Values from experiment

Experiment gives C (Fd-3m, film, (111) face, diamond, H-terminated surface, highly P-doped, approximate) an electron affinity of 0.2 eV.